Experimental results

When Ta2O5 (amorphous, film, sputtered, 230 nm thick, annealed at 150 C) is measured, the breakdown field is 1.5 MV/cm.
When ZrO2 (film, inkjet-printed sol-gel film) is measured, the breakdown field is 4 MV/cm.
Researchers measured Ba0.3Sr0.7Zr0.18Ti0.82O3 (film, thin film without dead layer) and found that its breakdown field is 5.4 MV/cm.
When KH2PO4 (optical-frequency field, bulk, uncertain up to 50%) is measured, the breakdown field is 22 MV/cm.
Researchers measured Al2O3 (ceramic, 99.5% purity) and found that its breakdown field is 0.087 MV/cm.
When RbI (optical-frequency field, bulk, uncertain up to 50%) is measured, the breakdown field is 3.4 MV/cm.
When Si (Fd-3m, diamond, not intentionally doped, 300 K) is measured, the breakdown field is 0.3 MV/cm.
When KCl (average of several sources, depends on thickness and test geometry, 298 K) is measured, the breakdown field is 1 MV/cm.
Researchers measured In0.53Ga0.47As (avalanche critical field) and found that its breakdown field is 0.2 MV/cm.
Researchers measured MgAl2O4 (Fd-3m, ceramic, spinel) and found that its breakdown field is 0.12 MV/cm.
Researchers measured SiC (peak field near avalanche breakdown) and found that its breakdown field is 3 MV/cm.
When BeO (ceramic, 6.35 mm thick, 94% dense) is measured, the breakdown field is 0.09 MV/cm.
When ZrO2 (film, spin-coated from solution) is measured, the breakdown field is 0.11 MV/cm.
When SiO is measured, the breakdown field is 2 MV/cm.
Researchers measured Al2O3 (film, approximate, solution-processed, annealed at 400 C, 35-40 nm thick) and found that its breakdown field is 4 MV/cm.
When SiO2 (amorphous, film, laser CVD film deposited at 440 C on Si) is measured, the breakdown field is 7.9 MV/cm.
Researchers measured Ta2O5 (film, anodic oxide film) and found that its breakdown field is 6 MV/cm.
When Hf0.20Sn0.05Ti0.75O2 (film) is measured, the breakdown field is 4 MV/cm.
Researchers measured Si3N4 (amorphous, film, reactively sputtered at 0.55 Pa, N/Si 1.42) and found that its breakdown field is 5.5 MV/cm.
When SiC (P63mc, 4H) is measured, the breakdown field is 3.2 MV/cm.
When SiC (P63mc, 4H, doping 1e18 cm-3, along c) is measured, the breakdown field is 5 MV/cm.
When SiO2 (amorphous, film, approximate, before forming-gas annealing) is measured, the breakdown field is 10 MV/cm.
Researchers measured Ta2O5 (amorphous, film, anodic, Au top electrode, approximate) and found that its breakdown field is 4 MV/cm.
Researchers measured BN (hexagonal) and found that its breakdown field is 8 MV/cm.
Researchers measured SiC (F-43m, 3C, 298 K) and found that its breakdown field is 2 MV/cm.
Researchers measured Ta2O5 (film, anodic oxidation) and found that its breakdown field is 3 MV/cm.
When SiO2 (at 1060 nm, RMS optical field, 43 ps pulse, 5.0 um focal spot radius, no self-focusing correction) is measured, the breakdown field is 30 MV/cm.
When TiO2 (P42/mnm, rutile, dc, in the basal plane, 298 K) is measured, the breakdown field is 0.12 MV/cm.
Researchers measured Al2O3 (R-3c, sapphire, at 60 Hz) and found that its breakdown field is 0.48 MV/cm.
When Si (high-resistivity silicon) is measured, the breakdown field is 0.3 MV/cm.
Researchers measured GaN (P63mc, wurtzite, n-type, doping 1e17 cm-3) and found that its breakdown field is 3.8 MV/cm.
When InP is measured, the breakdown field is 0.75 MV/cm.